Values from experiment

- LiBr (298 K): cohesive energy (experimental) 149.7 kcal/mol
- Te (heat of atomization at 300 K or melting point, whichever lower): cohesive energy (experimental) 46 kcal/mol
- Th (enthalpy of sublimation at 298 K, 298 K): cohesive energy (experimental) 142.6 kcal/mol
- Pb (heat of sublimation): cohesive energy (experimental) 48 kcal/mol
- Er (sublimation enthalpy at 25 C, 298 K): cohesive energy (experimental) 72.6 kcal/mol
- Ta (298 K): cohesive energy (experimental) 185 kcal/mol
- P (red): cohesive energy (experimental) 79.8 kcal/mol
- GaP: cohesive energy (experimental) 165.8 kcal/mol
- Co (enthalpy of vaporization, solid to gaseous atoms): cohesive energy (experimental) 105 kcal/mol
- Y (heat of atomization at 25 C, 298 K): cohesive energy (experimental) 102 kcal/mol
- Ir (fcc, latent heat of evaporation at 25 C, 298 K): cohesive energy (experimental) 160 kcal/mol
- SnBr2 (298 K): cohesive energy (experimental) 193 kcal/mol
- Ti (enthalpy of sublimation): cohesive energy (experimental) 112.5 kcal/mol
- Na (sublimation energy of the metal): cohesive energy (experimental) 26 kcal/mol
- In (heat of atomization at 298 K, 298 K): cohesive energy (experimental) 58 kcal/mol
- B (R-3m, β-rhombohedral, heat of sublimation at 298 K, 298 K): cohesive energy (experimental) 137 kcal/mol
- Ti (heat of atomization at 25 C, 298 K): cohesive energy (experimental) 112.6 kcal/mol
- GaSb: cohesive energy (experimental) 139 kcal/mol
- S (heat of sublimation): cohesive energy (experimental) 66.4 kcal/mol
- Cd (sublimation enthalpy at 298 K, 298 K): cohesive energy (experimental) 26.97 kcal/mol
- Al (heat of atomization, standard state): cohesive energy (experimental) 77.5 kcal/mol
- Tl (sublimation enthalpy at 298 K, 298 K): cohesive energy (experimental) 43 kcal/mol
- Cu (heat of vaporization to atoms): cohesive energy (experimental) 81.5 kcal/mol
- Mn (α, heat of sublimation at 25 C, 298 K): cohesive energy (experimental) 68.6 kcal/mol